Reported measurements

## PuP (cubic)
Measured results
unit cell: a = 5.644 Å

## MgRh2O4 (Fd-3m, spinel)
Measured results
unit cell: a = 8.53 Å

## Pb2SiS4 (monoclinic)
Measured results
unit cell: a = 6.472 Å

## PuAl3 (P63/mmc, PuAl3 type)
Measured results
unit cell: a = 6.08 Å

## DyTl (Pm-3m, CsCl type)
Measured results
unit cell: a = 3.743 Å

## BeSiN2 (ordered wurtzite superstructure)
Measured results
unit cell: a = 4.977 Å, b = 5.747 Å, c = 4.674 Å

## Hg3TeI4 (cubic)
Measured results
unit cell: a = 6.24 Å

## Tl4SiSe4 (monoclinic)
Measured results
unit cell: a = 11.664 Å, b = 7.277 Å, c = 24.903 Å